Experimental results

formula	unit cell (experimental)
TiAu4 (I4/m, NiMo4 type)	c = 4.002 Å
Ba7.76Si46 (Pm-3n, type I clathrate)	a = 10.314 Å
(Sr4V2O6)Fe2As2 (tetragonal)	a = 3.93 Å, c = 15.666 Å
Zr4Al3 (P6/mmm, Z)	a = 5.433 Å, c = 5.39 Å
PtZn (P4/mmm, L1_0)	a = 4.03 Å, c = 3.47 Å
K0.5NbS2(H2O)0.4 (P-62c)	a = 3.35 Å, c = 17.94 Å
Cu3N (Pm-3m, anti-ReO3 type, 130 K)	a = 3.814 Å
Sr11Mg2Si10	a = 19.744 Å, b = 4.754 Å, c = 14.841 Å
Sr(In0.5U0.5)O3 (perovskite, (NH4)3FeF6 type)	a = 8.33 Å
Zn0.5AlSi2O6 (high-quartz type)	a = 5.22 Å, c = 5.46 Å
Sr(Fe0.5Nb0.5)O3	a = 3.97 Å
RbAlF4 (P4/mbm, TlAlF4-related)	a = 5.125 Å, c = 6.283 Å